Laboratory data

composition & method & Debye temperature [K] \\
\hline
C (Fd-3m, diamond, low-temperature limit, calorimetric) & experiment & 2220 \\
InP & experiment & 321 \\
CdTe (limit T to 0 K, calorimetric) & experiment & 160 \\
NaAuCl4(H2O)2 (from Mössbauer recoilless fraction relative to bulk Au foil) & experiment & 120 \\
Fe & experiment & 472 \\
Lu (Debye fit to CV after subtracting bare-band electron term, calorimetric, 20 to 300 K) & experiment & 160 \\
Mg2SiO4 (olivine, Hill average of single-crystal constants, elastic, 298 K) & experiment & 760.2 \\
NaI (from low-temperature T^3 dependence, calorimetric) & experiment & 164 \\
Cs (calorimetric) & experiment & 45 \\
W (limit at 0 K, elastic) & experiment & 384.3 \\
Tl & experiment & 90 \\
Mn (from data above 10 K, not the low-temperature limit, calorimetric) & experiment & 417 \\